{"formula": "InAs (F-43m, zincblende, direct, 300 K)", "source": "experimental", "band gap [eV]": 0.33}
{"formula": "ZnSe (P63mc, hexagonal)", "source": "experimental", "band gap [eV]": 2.79}
{"formula": "CuGaSe2", "source": "experimental", "band gap [eV]": 1.64}
{"formula": "SrSnO3", "source": "experimental", "band gap [eV]": 4.16}
{"formula": "Cs2BiAgBr6 (double perovskite, indirect)", "source": "experimental", "band gap [eV]": 2.19}
{"formula": "GaAs (low temperature)", "source": "experimental", "band gap [eV]": 1.52}
{"formula": "Ga0.85Al0.15As (film, direct, electroreflectance, 300 K)", "source": "experimental", "band gap [eV]": 1.63}
{"formula": "SmB66 (electrical conductivity)", "source": "experimental", "band gap [eV]": 0.8}
{"formula": "Al2O3 (direct)", "source": "experimental", "band gap [eV]": 8.8}
{"formula": "GaP (from conductivity slope or optical absorption edge, not stated which, 298 K)", "source": "experimental", "band gap [eV]": 2.25}
{"formula": "PbSe (77 K)", "source": "experimental", "band gap [eV]": 0.19}
{"formula": "GaAs (0 K value from fit of gap against temperature, 0 K)", "source": "experimental", "band gap [eV]": 1.52}